Measured properties

By experiment, one obtains for InSb a piezoelectric coefficient e14 of 0.06 C/m².
By experiment, one obtains for SiO2 (α-quartz) a piezoelectric coefficient e14 of -0.041 C/m².
By experiment, one obtains for InAs a piezoelectric coefficient e14 of -0.045 C/m².
By experiment, one obtains for La3Ga5SiO14 (langasite) a piezoelectric coefficient e14 of 0.19 C/m².